Experimental results

formula	Schottky barrier for electrons (experimental) [eV]
In0.1Ga0.9N (film, 6e+17 carriers per cm³, n-type, contact annealed at 300 C, with Ir)	0.88
GaAs (n-type, NH4OH:H2O cleaned, contact annealed at 350 C, with Cr)	0.77
SiO2 (amorphous, film, zero oxide field, with Ag)	4.2
CdS (n-type, highest reported value, with Au, 300 K)	0.78
Si (n-type Si, with W)	0.65
AlAs (n-type, with Au, 300 K)	1.2
GaAs (n-type; average where reported values spread, with Ca, 300 K)	0.56
Si ((100) face, n-type Si, polycrystalline silicide, with NbSi2)	0.59
SiC (P63mc, (0001) face, 1e+16 carriers per cm³, 6H, annealed at 700 C, reacted interface layer, with Ti, 298 K)	1
SrTiO3 (Nb-doped n-type; contact is 13 uc (La,Sr)MnO3 film, La:Sr ratio not stated; local value, unbiased interface, 120 K)	0.83
Ga2O3 (β, Pt/Au contact on bulk crystal, with Pt, 298 K)	1
SiC (P63mc, (0001) face, 4H, n-type, as-deposited contact, with Au)	1.8
Si (lightly doped n-type, with Mo)	0.67
GaAs ((100) face, 6e+16 carriers per cm³, n-type, clean oxide-free interface, image force corrected, with Al)	0.85
GaAs (n-type FET channel, I-V fit with barrier replaced by V_B/n, ideality factor 1.47, with Al, 151 K)	0.83
CdTe (n-type, with Ag, 300 K)	0.66
SiC (P63mc, 4H, graphite multilayer contact, solid state graphitization, with C)	0.3
TiO2 (film, approximate, after annealing at 250 C in air, with Pt)	0.9
Al0.15Ga0.85N (corrected for ideality factor, with Ni)	1.2
GaAs ((001) face, laterally homogeneous contact, image-force corrected, with Pt)	1
SiC (P63mc, 4H, n-type, with Ni, 723 K)	1.3
Si (n-type Si, with TaSi2)	0.59
Si (lightly doped n-type, with Al)	0.69
SiC (P63mc, 6H, n-type, oxide-like interface layer suspected, with Ni)	0.7